Values from experiment

| compound | density [g/cm³], measured |
|---|---|
| Sb4O4(OH)2SO4 (klebelsbergite) | 4.6 |